Laboratory data

[experimental] Al2O3 (at 3800 nm, sapphire, birefringent): refractive index = 1.684
[experimental] Ce (at 578 nm, in vacuum): refractive index = 1.91
[experimental] NaBrO3 (at 589 nm, 298 K): refractive index = 1.617
[experimental] CdSe (at 10000 nm, hexagonal, 6mm, in the basal plane): refractive index = 2.431
[experimental] AlN (at 589 nm, hexagonal, greatest principal value): refractive index = 2.17
[experimental] ZnSe (polycrystal, at 540 nm, CVD): refractive index = 2.6754
[experimental] Na2S2O6(H2O)2 (at 589 nm, orthorhombic, least principal value): refractive index = 1.482
[experimental] BiB3O6 (middle principal value): refractive index = 1.7854
[experimental] BeAl2O4 (at 589 nm, chrysoberyl, approximate, natural gem, greatest principal value): refractive index = 1.755
[experimental] ZnS (F-43m, zincblende, wavelengths above 2 um): refractive index = 2.26
[experimental] (NH4)4UF8 (at 589 nm, least principal value): refractive index = 1.454
[experimental] (NH4)2SiF6 (at 589 nm, bararite, in the basal plane): refractive index = 1.406
[experimental] PbO (at 589 nm, massicot, middle principal value): refractive index = 2.61
[experimental] InP (typical value): refractive index = 3.21
[experimental] NH4H2PO4 (in the basal plane): refractive index = 1.507
[experimental] (PbCO3)2Pb(OH)2 (hexagonal, along c): refractive index = 1.94
[experimental] WO3 (film, at 546.1 nm, anodic film, under anodising field, transverse to field, along in film plane, 298 K): refractive index = 2.147
[experimental] LiF (at 1500 nm): refractive index = 1.38
[experimental] LiB3O5 (at 400 nm, middle principal value): refractive index = 1.6192
[experimental] NdP5O14 (laser crystal emitting near 1051 nm, along b, 298 K): refractive index = 1.602
[experimental] CaF2 (Fm-3m, at 589 nm, fluorite, natural mineral): refractive index = 1.43
[experimental] CdSe (at 1013.9 nm, along c, 298 K): refractive index = 2.5677
[experimental] KH2PO4 (point group -42m, along c): refractive index = 1.47
[experimental] BeO (at 589 nm, bromellite, least principal value): refractive index = 1.72
[experimental] (NPF2)3 (at 589 nm, along b axis, greatest principal value): refractive index = 1.443
[experimental] TiO2: refractive index = 2.7
[experimental] AgGaSe2 (I-42d, chalcopyrite): refractive index = 2.57
[experimental] SiO2 (at 404.67 nm, quartz, along c, 293 K): refractive index = 1.5667
[experimental] Ca4MnFe4(PO4)6(OH)4(H2O)12 (at 589 nm, zodacite, greatest principal value): refractive index = 1.602
[experimental] Na(NH4)(PO3OH)(H2O)4 (P-1, at 589 nm, stercorite, middle principal value): refractive index = 1.442
[experimental] SbSI (at 633 nm, ferroelectric, along c, 285 K): refractive index = 4.44
[experimental] Ca(IO3)2(H2O)6 (at 589 nm, orthorhombic, least principal value): refractive index = 1.604